Values from experiment

Task: give the experimental result for Fe2O3 (powder, hematite, against alpha-Fe, for Fe, 295 K).
Answer: isomer shift 0.36 mm/s